Experimental results

- FeTa3S6 (easy axis parallel to c): magnetic order (measured) ferromagnetic